Values from experiment

## FeCo2O4 (Fd-3m, spinel)
Measured results
unit cell: a = 8.254 Å

## Yb2P6O18(H2O)16
Measured results
unit cell: a = 16.019 Å, b = 19.99 Å, c = 9.699 Å

## NaTh2(AsO4)3 (monoclinic)
Measured results
unit cell: a = 17.972 Å, b = 6.997 Å, c = 8.245 Å

## CaZrTi2O7 (cubic zirconolite, metamict mineral after heating to 700-800 C)
Measured results
unit cell: a = 5.02 Å

## NaBr
Measured results
unit cell: a = 5.94 Å

## Nb3Ni1.5Al1.5C (Fd-3m, eta (filled Ti2Ni type))
Measured results
unit cell: a = 11.54 Å

## Pu2Ge3 (P6/mmm, pseudo AlB2 type, pseudo unit cell)
Measured results
unit cell: a = 3.975 Å, c = 4.198 Å

## PmOCl (P4/nmm, PbFCl type)
Measured results
unit cell: a = 4.02 Å, c = 6.74 Å